CeNi (298 K) by measurement -> formation enthalpy -61 kJ/mol
CaMgSiO4 (monticellite, 298 K) by measurement -> formation enthalpy -2260 kJ/mol
ZrF4 by measurement -> formation enthalpy -1910 kJ/mol
PbO2 (P42/mnm, rutile) by measurement -> formation enthalpy -278 kJ/mol
CrN (fcc metal lattice, 298 K) by measurement -> formation enthalpy -123 kJ/mol
VBr3 (298 K) by measurement -> formation enthalpy -448 kJ/mol
V5Si3 (298 K) by measurement -> formation enthalpy -403 kJ/mol
PBr5 by measurement -> formation enthalpy -276 kJ/mol
Ag2O (298 K) by measurement -> formation enthalpy -31 kJ/mol
TiO2 (298 K) by measurement -> formation enthalpy -912 kJ/mol
Zn3N2 (cubic, Tl2O3 type) by measurement -> formation enthalpy -29 kJ/mol
P2O5 (crystalline, 298 K) by measurement -> formation enthalpy -1510 kJ/mol
SrCl2 by measurement -> formation enthalpy -829 kJ/mol
GaCl3 (298 K) by measurement -> formation enthalpy -523 kJ/mol
SnO2 (P42/mnm, rutile, 298 K) by measurement -> formation enthalpy -580 kJ/mol
MnCl2 (298 K) by measurement -> formation enthalpy -484 kJ/mol
SO3 (α, 298 K) by measurement -> formation enthalpy -462 kJ/mol
Fe2O3 by measurement -> formation enthalpy -837 kJ/mol
HIO3 by measurement -> formation enthalpy -230 kJ/mol
Fe0.875S (pyrrhotite, 298.15 K) by measurement -> formation enthalpy -98 kJ/mol
Ca2SiO4 (γ Ca-olivine, 298 K) by measurement -> formation enthalpy -2320 kJ/mol
Be2SiO4 (phenakite, 298 K) by measurement -> formation enthalpy -2140 kJ/mol
AlAu2 (γ) by measurement -> formation enthalpy -105 kJ/mol
Ni2Si (298 K) by measurement -> formation enthalpy -144 kJ/mol
MnCO3 (rhodochrosite, 298.15 K) by measurement -> formation enthalpy -889 kJ/mol
Al4C3 (298 K) by measurement -> formation enthalpy -216 kJ/mol
NiSO4(H2O)7 (298 K) by measurement -> formation enthalpy -2980 kJ/mol
CuBr (298 K) by measurement -> formation enthalpy -106 kJ/mol
LiBF4 (298 K) by measurement -> formation enthalpy -1840 kJ/mol
W5Si3 (298 K) by measurement -> formation enthalpy -167 kJ/mol
Sr2SiO4 (Pnma, 298 K) by measurement -> formation enthalpy -2270 kJ/mol
GeTe (trigonal, 298 K) by measurement -> formation enthalpy -48 kJ/mol